Mn3ZnN (perovskite type, first-order transition) was studied experimentally, and its Néel temperature equals -83 °C.
Cr0.94Fe0.055Mn0.005 (cubic, approximate) was studied experimentally, and its Néel temperature equals 45 °C.
As measured, CrS (monoclinic) is found to have a Néel temperature of 180 °C.
Fe(OH)3 (bernalite) was studied experimentally, and its Néel temperature equals 154 °C.
Fe2TiO4 (ulvöspinel) was studied experimentally, and its Néel temperature equals -153 °C.
As measured, Fe2O3 (R-3c, hematite (α, corundum type), with weak parasitic ferromagnetism) is found to have a Néel temperature of 675 °C.